Researchers measured HgK and found that its formation enthalpy is -56.1 kJ/mol.

When TcO2 (298.15 K) is measured, the formation enthalpy is -457.8 kJ/mol.

When UO2Cl2(H2O)3 (298 K) is measured, the formation enthalpy is -2164.8 kJ/mol.

Researchers measured Mg2V2O7 (298 K) and found that its formation enthalpy is -2842.2 kJ/mol.

When CoCr2O4 (298.15 K) is measured, the formation enthalpy is -1437.5 kJ/mol.

When Mg3N2 (298 K) is measured, the formation enthalpy is -461.1 kJ/mol.

When FeO (cubic) is measured, the formation enthalpy is -271 kJ/mol.

When CdCO3 (otavite, 298.15 K) is measured, the formation enthalpy is -752.1 kJ/mol.

When Ti0.9145Al0.0855 (from fcc Al and alpha-Ti) is measured, the formation enthalpy is -9.46 kJ/mol.

Researchers measured FeSO4 (298 K) and found that its formation enthalpy is -932 kJ/mol.

Researchers measured Sm2O3 and found that its formation enthalpy is -1827 kJ/mol.

When HfF4 (298 K) is measured, the formation enthalpy is -1930 kJ/mol.

When Na2O (298 K) is measured, the formation enthalpy is -415.2 kJ/mol.

Researchers measured Co(OH)2 (pink form, 298 K) and found that its formation enthalpy is -540 kJ/mol.

When ZnCl2 (298.15 K) is measured, the formation enthalpy is -415.05 kJ/mol.

Researchers measured K2PtCl6 (298 K) and found that its formation enthalpy is -1239 kJ/mol.